As measured, GaAs (unmasked, Ga + 1% Zn source, surface Zn 1.3e19 cm-3, for Zn, 1273 K) is found to have a diffusion coefficient of 7e-11 cm²/s.
As measured, Cd (at 0.88 of melting temperature, for Cd) is found to have a diffusion coefficient of 1.1e-09 cm²/s.
AgBr (for Na, 573 K) was studied experimentally, and its diffusion coefficient equals 2.3e-08 cm²/s.
Be (for Au, along c, 1053 K) was studied experimentally, and its diffusion coefficient equals 4.4e-11 cm²/s.
As measured, Mg (P63/mmc, hcp, for Mg, 824 K) is found to have a diffusion coefficient of 3.6e-09 cm²/s.
Co (polycrystal, paramagnetic range, for V, 1536 K) was studied experimentally, and its diffusion coefficient equals 3.29e-10 cm²/s.
As measured, Pd0.812Au0.188 (foil prehistory unknown, for H, 310 K) is found to have a diffusion coefficient of 3.5e-07 cm²/s.
Fe (Im-3m, α, dilute solid solution, for N, 1073 K) was studied experimentally, and its diffusion coefficient equals 1.3e-06 cm²/s.
Ti (Im-3m, β, for Ti, 1333.15 K) was studied experimentally, and its diffusion coefficient equals 3.08e-09 cm²/s.
As measured, Cu0.80Pd0.20 (partial (intrinsic) coefficient in chemical gradient, for Pd, 1198 K) is found to have a diffusion coefficient of 7.66e-11 cm²/s.